Laboratory data

Ca10(SiO4)3(SO4)3Cl2 (chlorellestadite, hexagonal, directly measured) by measurement -> density 3.003 g/cm³
BeO (theoretical density) by measurement -> density 3 g/cm³
BeO (ceramic, dense ceramic) by measurement -> density 3 g/cm³
PuO (fcc) by measurement -> density 13.88 g/cm³
SrBr2 (288 to 298 K) by measurement -> density 4.22 g/cm³
GeTe (381 K) by measurement -> density 6.179 g/cm³
Li4SiO4 (theoretical density) by measurement -> density 2.39 g/cm³
Ti(HPO4)2(H2O) (α) by measurement -> density 2.61 g/cm³